- TlCl: bulk modulus (experimental) 23.6 GPa
- Kr (solid, 77 K): bulk modulus (experimental) 2.17 GPa
- Ca3Fe2Si3O12 (Ia-3d, andradite, garnet, adiabatic, 96 mol% andradite, 298 K): bulk modulus (experimental) 157 GPa
- B4C: bulk modulus (experimental) 248 GPa
- NiO (trigonal, isothermal, Hill average, 296 K): bulk modulus (experimental) 170.99 GPa
- KCl (Fm-3m, rock salt, isothermal, from single-crystal elastic constants, 297 K): bulk modulus (experimental) 17.28 GPa
- Zn: bulk modulus (experimental) 60.7 GPa
- Al2O3 (R-3c, corundum, adiabatic): bulk modulus (experimental) 251 GPa
- NaF (from measured single-crystal elastic constants, 298 K): bulk modulus (experimental) 48.1 GPa
- Co2SiO4 (Fd-3m, spinel, pressure derivative assumed 4): bulk modulus (experimental) 206 GPa
- MgO (approximate consensus of experiments, 300 K): bulk modulus (experimental) 160.5 GPa
- Pb: bulk modulus (experimental) 42.1 GPa
- FeO (P63/mmc, B8 (NiAs type), nonstoichiometric FexO, high-pressure phase, extrapolated to zero pressure, 900 K): bulk modulus (experimental) 172 GPa
- BaF2 (from single-crystal elastic constants, 195 K): bulk modulus (experimental) 59.9 GPa
- NbO2 (tetragonal, adiabatic, Hill average from single-crystal constants, 296 K): bulk modulus (experimental) 235.42 GPa
- FeO (cubic, adiabatic, isotropic average from single-crystal constants, nonstoichiometric wüstite, zero-pressure value of linear fit): bulk modulus (experimental) 153 GPa
- Fe80B20 (amorphous, metallic glass, derived from measured elastic constants, 298 K): bulk modulus (experimental) 141 GPa
- RbF (adiabatic, 298 K): bulk modulus (experimental) 27.33 GPa
- Th (298 K): bulk modulus (experimental) 57.7 GPa
- PbBi2S4 (Pnma, galenobismutite, third-order Birch-Murnaghan fit to 20.9 GPa): bulk modulus (experimental) 51 GPa
- KBr (300 K): bulk modulus (experimental) 14.9 GPa
- Rh (Fm-3m, fcc): bulk modulus (experimental) 270.5 GPa
- BC2N (cubic, extrapolated to zero pressure, 298 K): bulk modulus (experimental) 282 GPa
- Pd80Si20 (amorphous): bulk modulus (experimental) 180 GPa
- Au (fcc, low-temperature limit): bulk modulus (experimental) 180.32 GPa
- Na (194.4 K): bulk modulus (experimental) 6.7426 GPa
- ScAlO3 (Pnma, orthorhombic perovskite, 298 K): bulk modulus (experimental) 232 GPa
- Sb (trigonal, Reuss value from single-crystal elastic constants, 298 K): bulk modulus (experimental) 38.7 GPa
- InTaO4 (P2/c, wolframite): bulk modulus (experimental) 179 GPa
- Na: bulk modulus (experimental) 6.5 GPa
- Al2SiO5 (kyanite, K0' = 4): bulk modulus (experimental) 193 GPa
- AgCl (derived from single-crystal elastic constants, 230 K): bulk modulus (experimental) 46.3 GPa